Task: give the experimental result for CdS (P63mc, wurtzite, 300 K).
Answer: linear thermal expansion coefficient 4.2 10⁻⁶/K

Q: What linear thermal expansion coefficient has been measured for Hf (97.0 wt% Hf)?
A: 6 10⁻⁶/K.

Task: give the experimental result for CaF2 (Fm-3m, fluorite, 300 K).
Answer: linear thermal expansion coefficient 19 10⁻⁶/K

Task: give the experimental result for TiC.
Answer: linear thermal expansion coefficient 8.3 10⁻⁶/K

Task: give the experimental result for LiNbO3 (along c, 298 K).
Answer: linear thermal expansion coefficient 7.6 10⁻⁶/K

Task: give the experimental result for Al6Si2O13 (ceramic, mullite, along a, 1073 to 1573 K).
Answer: linear thermal expansion coefficient 5.4 10⁻⁶/K

Task: give the experimental result for SiC (ceramic, pressureless sintered, 273 to 1273 K).
Answer: linear thermal expansion coefficient 4.8 10⁻⁶/K

Q: What linear thermal expansion coefficient has been measured for Ba (273 to 373 K)?
A: 18 10⁻⁶/K.

Task: give the experimental result for Si3N4 (ceramic, hot pressed).
Answer: linear thermal expansion coefficient 2.9 10⁻⁶/K

Q: What linear thermal expansion coefficient has been measured for SiO2 (amorphous, approximate value, 298 K)?
A: 0.7 10⁻⁶/K.

Q: What linear thermal expansion coefficient has been measured for MgSiO3 (enstatite, 573 to 973 K)?
A: 12 10⁻⁶/K.

Q: What linear thermal expansion coefficient has been measured for Al2O3 (R-3c, α, along c, 298 K)?
A: 6.7 10⁻⁶/K.

Q: What linear thermal expansion coefficient has been measured for CdS (P63mc, wurtzite, along c, 300 K)?
A: 3.5 10⁻⁶/K.

Q: What linear thermal expansion coefficient has been measured for CuInSe2 (I-42d, chalcopyrite, along a)?
A: 11 10⁻⁶/K.

Q: What linear thermal expansion coefficient has been measured for ZrTiO4 (298 to 1273 K)?
A: 7.9 10⁻⁶/K.

Q: What linear thermal expansion coefficient has been measured for Al2O3 (ceramic, 99.7% purity, 273 to 773 K)?
A: 7.3 10⁻⁶/K.

Q: What linear thermal expansion coefficient has been measured for Si (100 K)?
A: -0.3 10⁻⁶/K.

Q: What linear thermal expansion coefficient has been measured for KGd(WO4)2 (C2/c, along g)?
A: 17 10⁻⁶/K.

Q: What linear thermal expansion coefficient has been measured for Be3Al2Si6O18 (beryl, along a, 298 to 1073 K)?
A: 2.6 10⁻⁶/K.

Q: What linear thermal expansion coefficient has been measured for EuB6 (293 to 1273 K)?
A: 7.4 10⁻⁶/K.

Q: What linear thermal expansion coefficient has been measured for ZrO2 (monoclinic, along b, 777 K)?
A: 2 10⁻⁶/K.

Task: give the experimental result for HfO2 (monoclinic, 99.1% purity, 0.8% ZrO2, along a, 673 to 873 K).
Answer: linear thermal expansion coefficient 7.6 10⁻⁶/K

Q: What linear thermal expansion coefficient has been measured for PbTe (100 K)?
A: 18 10⁻⁶/K.

Task: give the experimental result for LiAlSi4O10 (polycrystal, petalite, 293 to 673 K).
Answer: linear thermal expansion coefficient 0 10⁻⁶/K

Task: give the experimental result for Se (mean up to 100 C).
Answer: linear thermal expansion coefficient 37 10⁻⁶/K

Task: give the experimental result for Si (Fd-3m, diamond, 298 to 1073 K).
Answer: linear thermal expansion coefficient 3.6 10⁻⁶/K

Q: What linear thermal expansion coefficient has been measured for MgCr2O4 (spinel)?
A: 7.9 10⁻⁶/K.

Task: give the experimental result for Ti5Si3 (along a).
Answer: linear thermal expansion coefficient 5.1 10⁻⁶/K

Task: give the experimental result for C (graphite, along c, 100 K).
Answer: linear thermal expansion coefficient 15 10⁻⁶/K

Q: What linear thermal expansion coefficient has been measured for SiC (F-43m, 3C)?
A: 3 10⁻⁶/K.

Task: give the experimental result for SiO2 (amorphous, vitreous silica, 273 to 573 K).
Answer: linear thermal expansion coefficient 0.55 10⁻⁶/K

Q: What linear thermal expansion coefficient has been measured for C (diamond, 298 K)?
A: 1 10⁻⁶/K.